{"formula": "C ((111) face, diamond, liquid metal, polished face, roughness Ra 0.010 um, with Cu, 1373 K)", "source": "experimental", "work of adhesion [J/m²]": 0.344}
{"formula": "NbB2 (liquid metal, with Co)", "source": "experimental", "work of adhesion [J/m²]": 3.46}
{"formula": "Fe3O4 ((111) face, magnetite, supported metal nanoparticles, with Pd)", "source": "experimental", "work of adhesion [J/m²]": 3.25}